Reported measurements

CeAu2Si2 | experimental | magnetic order antiferromagnetic
Eu1.0Tm2.0Ga0.6Fe4.4O12 (Ia-3d, film, garnet) | experimental | magnetic order ferrimagnetic
GdBa2Cu3O7 | experimental | magnetic order antiferromagnetic
BiCrO3 (polycrystal, perovskite, with parasitic weak ferromagnetism) | experimental | magnetic order antiferromagnetic
Bi8Ti3Fe4O24 (Aurivillius, at low temperatures; weak ferromagnetism at room temperature) | experimental | magnetic order antiferromagnetic
DyVO3 (Pnma, GdFeO3-type perovskite, G-type spin order of V) | experimental | magnetic order antiferromagnetic
TmIr4B4 (P42/nmc, CeCo4B4 type) | experimental | magnetic order antiferromagnetic
CeB6 (cubic) | experimental | magnetic order antiferromagnetic
Eu2IrH5 (Fm-3m) | experimental | magnetic order ferromagnetic
Ba2CaOsO6 (Fm-3m, double perovskite) | experimental | magnetic order antiferromagnetic
ErCo12B6 | experimental | magnetic order ferrimagnetic
Fe7Se8 (NiAs-type, 3c and 4c superstructures) | experimental | magnetic order ferrimagnetic
GdSi2 (distorted α-ThSi2 type) | experimental | magnetic order antiferromagnetic
LaMnO3 (perovskite, type A order) | experimental | magnetic order antiferromagnetic
K2FeO4 | experimental | magnetic order antiferromagnetic
ZrZn2 (weak itinerant ferromagnet) | experimental | magnetic order ferromagnetic